ReSi1.75 possesses a band gap of 0.15 eV.

Ce4Si3S12 is a semiconductor whose band gap is 2.38 eV.

Another example is Mg2Si, with a band gap of 0.78 eV.

YSi2 has no band gap: it is a metal.